Laboratory data

| compound | vacancy migration energy [eV], measured |
|---|---|
| Cu | 0.78 |
| Si (monovacancy, radiation-induced, low temperature) | 0.33 |